Researchers measured Si (approximate, for P, 1173 K) and found that its solid solubility is 7e+20 per cm³.
When InAs (co-doping, Zn/Se = 3:1, for Zn + Se, 1073 K) is measured, the solid solubility is 2.4e+20 per cm³.
When Si (maximum, for Fe) is measured, the solid solubility is 3e+16 per cm³.
When Si (for B, 1373 K) is measured, the solid solubility is 2.2e+20 per cm³.
When Si (for As, 1323 to 1523 K) is measured, the solid solubility is 1.5e+21 per cm³.
When GaAs (maximum Zn concentration in diffusion profile, undoped host, for Zn, 773 K) is measured, the solid solubility is 4e+19 per cm³.
Researchers measured InP (maximum, for S) and found that its solid solubility is 2e+19 per cm³.
Researchers measured InAs (co-doped, Zn/S = 1:1, for Zn+S, 1073 K) and found that its solid solubility is 7.9e+20 per cm³.